Experimental results

- Pu (α, 298 K): density (experimental) 19.737 g/cm³
- Pu (γ, orthorhombic, phase stable 206 to 319 C): density (experimental) 17.14 g/cm³